Some typical values of the bandgap are 0 eV for Rh4Sc5Si10 and 0 eV for CeRhGe3.